Measured properties

[measured] NH4H2PO4: melting point = 463.15 K
[measured] N2O4 (solid, triple point): melting point = 261.96 K
[measured] Cd: melting point = 590 K
[measured] U (approximate): melting point = 1405 K
[measured] ZrS (cubic, column does not distinguish melting from decomposition): melting point = 2372 K
[measured] Mo: melting point = 2891 K
[measured] Ir (temperature on IPTS-68 scale): melting point = 2720 K
[measured] AgGaSe2 (I-42d): melting point = 1130 K
[measured] P2S3: melting point = 563.15 K
[measured] Xe (ccp): melting point = 161 K
[measured] Np (b.c.c.): melting point = 913.2 K
[measured] Xe (cubic): melting point = 161.3 K